| Crystal | Bandgap (eV) |
|---|---|
| NdMo6S8 | 0 |
| YbMo6Se8 | 0 |
| PrMo6Se8 | 0 |
| LaMo6Se8 | 0 |